Measurements on Cs2Au2I6 yield a band gap of 1.31 eV.
By experiment, one obtains for Mg2Si (approximate value) a band gap of 0.8 eV.
Measurements on VO2 (monoclinic, semiconducting phase below 68 C) yield a band gap of 0.7 eV.
By experiment, one obtains for Cs2AgBiBr6 (indirect) a band gap of 2.3 eV.
By experiment, one obtains for AlSb (F-43m, zincblende, indirect, 0 K) a band gap of 1.65 eV.
Measurements on CdSe yield a band gap of 1.6 eV.
Measurements on AlN yield a band gap of 6.3 eV.
By experiment, one obtains for CuGaS2 (I-42d, direct, A transition, E parallel c, electroreflectance, 300 K) a band gap of 2.43 eV.
Measurements on In0.11Ga0.89N (film, from A1(LO) resonance profile; composition inhomogeneous, resonant Raman scattering, 298 K) yield a band gap of 3.15 eV.
By experiment, one obtains for ZnO (hexagonal, direct, approximate, 298 K) a band gap of 3.3 eV.
By experiment, one obtains for Al2O3 (approximate value, 298 K) a band gap of 8.8 eV.
Measurements on B (R-3m, β-rhombohedral, extrapolated to 0 K, approximate, intrinsic resistivity slope) yield a band gap of 1.42 eV.
By experiment, one obtains for CuInSe2 (direct, 300 K) a band gap of 1.04 eV.
By experiment, one obtains for HgS (vermillion (red)) a band gap of 2.0 eV.
Measurements on Li2In2SiS6 yield a band gap of 3.61 eV.
Measurements on CdSiAs2 (direct, band-band transition, E parallel c, photoluminescence, 4.2 K) yield a band gap of 1.64 eV.
By experiment, one obtains for CdS (F-43m, zincblende) a band gap of 2.37 eV.
By experiment, one obtains for In0.25Ga0.75As (film, strained on GaAs, optical measurement) a band gap of 1.18 eV.
Measurements on GaN (from Varshni fit, 300 K) yield a band gap of 3.39 eV.
Measurements on Cs2HgSn3S8 (orthorhombic) yield a band gap of 2.72 eV.
Measurements on VO2 (monoclinic, low-temperature insulating phase, approximate) yield a band gap of 0.8 eV.
By experiment, one obtains for AlAs (indirect, 0 K) a band gap of 2.24 eV.
Measurements on CdTe (cubic, -43m) yield a band gap of 1.56 eV.
Measurements on InAs (cubic, 298 K) yield a band gap of 0.35 eV.